Reported measurements

[experimental] YbAsO4 (4f, ionization energy from vacuum level, lower-energy peak, for Yb): core-level binding energy = 14.6 eV
[experimental] Sn (3p1/2, for Sn): core-level binding energy = 756.4 eV
[experimental] Zn0.9Co0.1O (film, Co 2p1/2, nominal composition, sputtered at 60 W, C 1s at 285 eV, for Co): core-level binding energy = 797.37 eV
[experimental] Fe (2p3/2, relative to vacuum level (work function added), for Fe): core-level binding energy = 712.05 eV
[experimental] Pb (4f7/2, for Pb): core-level binding energy = 137 eV
[experimental] FeS2O3 (S 2p, lower of two peaks, C 1s reference 285 eV, for S): core-level binding energy = 164.1 eV
[experimental] AlN (film, N 1s, sputtered film on D6 steel, C 1s at 284.8 eV, for N): core-level binding energy = 396.7 eV
[experimental] Eu2O3 (3d5/2, for Eu): core-level binding energy = 1136.3 eV
[experimental] WO3 (film, hexagonal, 4f7/2, C 1s reference 284.6 eV, for W): core-level binding energy = 35.95 eV
[experimental] LuF3 (4f, ionization energy from vacuum level, for Lu): core-level binding energy = 20.5 eV
[experimental] CdSe (film, Se 3d5/2, relative to valence band maximum, for Se): core-level binding energy = 52.59 eV
[experimental] TiN (film, Ti 2p3/2, sputtered film on M2 steel, C 1s at 284.8 eV, for Ti): core-level binding energy = 455.3 eV
[experimental] Cs (3d5/2, for Cs): core-level binding energy = 726.4 eV
[experimental] PbO (O 1s, PbO formed at NiO/PbI2 interface, for O): core-level binding energy = 528.1 eV
[experimental] Os (4f5/2, for Os): core-level binding energy = 53.4 eV
[experimental] Sr (3s, for Sr): core-level binding energy = 358.4 eV
[experimental] Yb (3d5/2, for Yb): core-level binding energy = 1527 eV
[experimental] Y (2s, for Y): core-level binding energy = 2373 eV
[experimental] TiO2 (amorphous, film, 2p3/2, anodic film on NiTi, for Ti): core-level binding energy = 458.8 eV
[experimental] MnO2 (β, 2p3/2, for Mn): core-level binding energy = 642 eV
[experimental] PbO2 (film, O 1s, lattice oxygen component, electrodeposited undoped coating, for O): core-level binding energy = 529.16 eV
[experimental] Sm (5s, for Sm): core-level binding energy = 37.4 eV
[experimental] La0.5Sr0.5Co0.8Ga0.2O3 (film, O 1s, bulk oxide component from curve fit, oxygen-deficient (3-delta), for O): core-level binding energy = 528.5 eV
[experimental] Te (M5 (3d5/2), for Te): core-level binding energy = 572 eV
[experimental] KSbF6 (2p3/2, for K): core-level binding energy = 293.5 eV
[experimental] Cs (5p3/2, for Cs): core-level binding energy = 11.8 eV
[experimental] La1.85Sr0.15CuO4 (1s (K), for O): core-level binding energy = 528.5 eV
[experimental] NaI (5s, relative to conduction band bottom, for I): core-level binding energy = 14.6 eV
[experimental] Bi3.35Nd0.65Ti3O12 (film, 2p3/2, for Ti): core-level binding energy = 457.66 eV
[experimental] Ni0.406Ir0.594 (2p3/2, relative to Fermi level, for Ni): core-level binding energy = 852.38 eV
[experimental] Rb4Th(NCS)8(H2O)2 (5d5/2, for Th): core-level binding energy = 88 eV
[experimental] Pd (3p1/2, for Pd): core-level binding energy = 559.9 eV